According to lab measurements, Ti2O3 (in the basal plane) has an electronic permittivity of 31. In the laboratory, CuBr (F-43m, zincblende) shows an electronic permittivity of 4.8. In the laboratory, ZnGeP2 (I-42d, chalcopyrite, along c) shows an electronic permittivity of 10. According to lab measurements, CuBr (F-43m, sphalerite) has an electronic permittivity of 4.1. In the laboratory, InP (F-43m, zincblende, 298 K) shows an electronic permittivity of 9.5. In the laboratory, C (diamond) shows an electronic permittivity of 5.7. According to lab measurements, Na0.65Ca0.35Al1.35Si2.65O8 (plagioclase, var. andesine, at optical frequencies) has an electronic permittivity of 2.4. In the laboratory, In2Se3 (in the basal plane) shows an electronic permittivity of 9.5. According to lab measurements, RbF (Fm-3m, rocksalt, long-wavelength electronic) has an electronic permittivity of 1.9. In the laboratory, GaS (P63/mmc, hexagonal, in the basal plane) shows an electronic permittivity of 6.7. According to lab measurements, CaTiO3 (perovskite, from n squared) has an electronic permittivity of 5.3. According to lab measurements, Si (low-frequency limit of interband (electronic) response) has an electronic permittivity of 12. In the laboratory, LiCl (square of refractive index) shows an electronic permittivity of 2.8. In the laboratory, CdAs2 shows an electronic permittivity of 10. In the laboratory, KCl (Fm-3m, rock salt) shows an electronic permittivity of 2.2. According to lab measurements, AgGaSe2 (298 K) has an electronic permittivity of 6.8. According to lab measurements, SrCl2 (Fm-3m, fluorite) has an electronic permittivity of 2.7. According to lab measurements, CeO2 has an electronic permittivity of 5.3. In the laboratory, InN (P63mc, wurtzite, 300 K) shows an electronic permittivity of 8.4. According to lab measurements, ZnS (optical dielectric constant) has an electronic permittivity of 5.2. According to lab measurements, SrCl2 (Fm-3m, fluorite, low temperature) has an electronic permittivity of 2.7. In the laboratory, CdS (hexagonal, in the basal plane, 300 K) shows an electronic permittivity of 5.5. According to lab measurements, NaF has an electronic permittivity of 1.7. In the laboratory, CuInTe2 shows an electronic permittivity of 9.3.